Reported measurements

compound	unit cell (measured)
K1.46Sn3.09Bi7.45Se15	a = 17.454 Å, b = 4.201 Å, c = 21.75 Å
MoO2 (monoclinic)	a = 5.61 Å, b = 4.84 Å, c = 5.53 Å
Pb4Cu4Te2O11(SO4)2(OH)2(H2O) (flaggite)	a = 9.561 Å, b = 9.976 Å, c = 10.445 Å
Tb(ClO4)3(H2O)6 (Fm-3m)	a = 11.926 Å
Cs2PtBr6 (Fm-3m, powder, K2PtCl6 type, cubic)	a = 10.63 Å
PbO2 (P42/mnm, β, rutile type)	a = 4.945 Å
YAl3(BO3)4 (R32, huntite type)	a = 9.295 Å, c = 7.243 Å
GdB2 (P6/mmm, powder, AlB2 type)	a = 3.315 Å, c = 3.936 Å
In3Pb (A6, approximate composition)	a = 4.85 Å, c = 4.5 Å
Ba8Cu5Ge41 (Pm-3n, type-I clathrate, 298 K)	a = 10.688 Å
SrAl4 (I4/mmm, BaAl4 type)	c = 11.203 Å
Ca4Na2La4Si2P4O24(OH)2 (apatite)	a = 9.51 Å, c = 7 Å